compound	elastic constant C11 (lab-measured) [GPa]
Sn	75
AgCl (Fm-3m, NaCl structure)	60